Measured properties

## Mn3In (D8(1-3))
Measured results
unit cell: a = 9.44 Å

## Li2PdF6 (Na2SnF6 type)
Measured results
unit cell: a = 10.09 Å, b = 4.64 Å, c = 4.63 Å

## Ag75Au10Sb15 (powder, Cu3Ti type)
Measured results
unit cell: a = 2.939 Å, b = 5.09 Å, c = 4.746 Å

## Fe2(PO4)(SO4)(OH)(H2O)5 (diadochite (destinezite), triclinic)
Measured results
unit cell: a = 9.61 Å, b = 9.77 Å, c = 7.36 Å

## Na2Mg(SO4)2(H2O)4 (astrakanite)
Measured results
unit cell: a = 11.04 Å, c = 5.49 Å

## Ti4C2S2 (hexagonal)
Measured results
unit cell: a = 3.21 Å, c = 11.2 Å

## CdTiO3 (E2_2 type (ilmenite))
Measured results
unit cell: a = 5.26 Å, c = 14.94 Å

## CuCd3PS6 (monoclinic)
Measured results
unit cell: a = 12.29 Å, b = 7.035 Å, c = 12.28 Å

## CrN
Measured results
unit cell: a = 4.14 Å

## Al5Pd (decagonal quasicrystal, period along tenfold axis, rounded, along c)
Measured results
unit cell: c = 16 Å

## (NH4)2TeCl6 (Fm-3m, K2PtCl6 type)
Measured results
unit cell: a = 10.2 Å

## (NH4)2CuBr4(H2O)2 (tetragonal)
Measured results
unit cell: c = 8.41 Å